Li (300 K) was studied experimentally, and its heat capacity equals 24.85 J/(mol K).
As measured, Na (293 K) is found to have a heat capacity of 28.37 J/(mol K).
Ca2P2O7 (298 K) was studied experimentally, and its heat capacity equals 187.8 J/(mol K).
As measured, Cr2O3 (273 to 373 K) is found to have a heat capacity of 114 J/(mol K).
PbI2 (298 K) was studied experimentally, and its heat capacity equals 81.17 J/(mol K).
CaCl2 (mean over range, 273 to 373 K) was studied experimentally, and its heat capacity equals 76.5 J/(mol K).
CaO (273 K) was studied experimentally, and its heat capacity equals 41.4 J/(mol K).
As measured, Re is found to have a heat capacity of 27.9 J/(mol K).
As measured, Cu (at STP) is found to have a heat capacity of 24.5 J/(mol K).
GaP (F-43m, zincblende, 298.15 K) was studied experimentally, and its heat capacity equals 44.1 J/(mol K).
As measured, B (273 K) is found to have a heat capacity of 10.4 J/(mol K).
As measured, Ir (288 K) is found to have a heat capacity of 24.1 J/(mol K).